Laboratory data

Q: What core-level binding energy has been measured for NaBaBi2(PO4)3 (I-43d, powder, eulytite, 3d5/2, 0.05 Sm3+ doped, C 1s reference, for Ba)?
A: 779.91 eV.

Task: give the experimental result for Ir (4p3/2, for Ir).
Answer: core-level binding energy 495.8 eV